Reported measurements

[lab-measured] Na8Pb2(Si2Se6)2 (monoclinic): unit cell = a = 7.07 Å, b = 12.214 Å, c = 7.969 Å
[lab-measured] CrLa2S4 (monoclinic superstructure): unit cell = a = 16.62 Å, b = 10.875 Å, c = 14.03 Å